Measured properties

CaO2 (I4/mmm, C11) was studied experimentally, and its density equals 3.2 g/cm³. MnSO4(H2O) (C2/c, monoclinic, kieserite type) was studied experimentally, and its density equals 2.9 g/cm³. Ca3Si3O9(H2O) (rosenhahnite, X-ray density from cell) was studied experimentally, and its density equals 2.9 g/cm³. As measured, Mg2SiO4 (β (spinelloid), magnesium end-member, 298 K) is found to have a density of 3.5 g/cm³. As measured, SiO2 (quartz, amethyst variety) is found to have a density of 2.7 g/cm³. As measured, NaAl(AsO4)F (durangite, approximate, from specific gravity) is found to have a density of 3.9 g/cm³. Sr(NO3)2 (cubic, 293 K) was studied experimentally, and its density equals 3 g/cm³. As measured, LaCl3 (Ce-doped scintillator) is found to have a density of 3.9 g/cm³. As measured, Ti2TlC (211 MAX phase, theoretical density from lattice parameters) is found to have a density of 8.6 g/cm³. As measured, Eu (298 K) is found to have a density of 5.2 g/cm³. As measured, Ag3Sb (orthorhombic) is found to have a density of 9.8 g/cm³. As measured, Mg9Si4O16F2 (P21/c, clinohumite, 298 K) is found to have a density of 3.2 g/cm³.